{"formula": "TiO2 (film)", "source": "experimental", "static permittivity": 40}
{"formula": "Al2O3 (ceramic, at 912 MHz, sintered, density 3.85 g/cm3, 295 K)", "source": "experimental", "static permittivity": 9.05}